Table 9. Forbidden gap of some solids
Material	$E_g$ (eV)
YbAs	0
GaAs	1.42